compound & method & density [g/cm³] \\
\hline
ZnTe (zincblende, 300 K) & experiment & 5.6 \\